[experimental] GaAs (F-43m, zincblende, 1.7 K): spin-orbit splitting of the valence band = 346.4 meV
[experimental] CuCl: spin-orbit splitting of the valence band = 71 meV
[experimental] As2Se3: spin-orbit splitting of the valence band = 40 meV
[experimental] CdTe (F-43m, zincblende): spin-orbit splitting of the valence band = 900 meV
[experimental] CuCl (F-43m, zincblende, magnitude; inverted order, Γ7 above Γ8, 4 K): spin-orbit splitting of the valence band = 60 meV
[experimental] Si: spin-orbit splitting of the valence band = 42.8 meV
[experimental] AlN (P63mc, film, wurtzite, epilayer on Al2O3): spin-orbit splitting of the valence band = 20 meV